Laboratory data

Experiments find that FeSe0.8S0.2 (onset) has a superconducting temperature of 15.5 K.
Experiments find that Nb3Al (zero-disorder value) has a superconducting temperature of 18.5 K.
Experiments find that Tl0.8Cu0.2Ba2Ca3Cu4O12 (film, 1234, as-annealed film, oxygen-deficient) has a superconducting temperature of 113 K.
Experiment gives Cu1.6Mo6S8 (film, evaporated film, also contains free Mo) a superconducting temperature of 9.9 K.
Experiment gives Pb0.80Tl0.20 a superconducting temperature of 6.8 K.
Experiment gives YBa2Cu3O7 a superconducting temperature of 89.7 K.
Experiment gives WC0.85 (Fm-3m, γ, cubic B1 (NaCl) type, rapidly quenched from melt) a superconducting temperature of 9 K.
Experiment gives PtBiSe a superconducting temperature of 1.45 K.
Experiment gives La1.9Sr0.1CuO4 (film, 10-15 nm epitaxial film on SrTiO3, in-plane tensile strain) a superconducting temperature of 10 K.
Experiment gives UBe13 (approximate) a superconducting temperature of 0.7 K.
Experiment gives Ti75Nb25 (polycrystal, homogenized 1400 C and quenched) a superconducting temperature of 7.2 K.
Experiments find that Pb (Fm-3m, fcc) has a superconducting temperature of 7.1999 K.